According to lab measurements, TaSe2 (6R) has a unit cell of a = 3.455 Å.

In the laboratory, Ca2.4Ce0.6Zr2Fe2.93O12 (I41/acd, tetragonal garnet) shows a unit cell of a = 12.713 Å, c = 12.715 Å.

In the laboratory, CePt2 (Fd-3m, C15 Cu2Mg type) shows a unit cell of a = 7.723 Å.

In the laboratory, LiAlO2 (γ) shows a unit cell of a = 5.169 Å, c = 6.267 Å.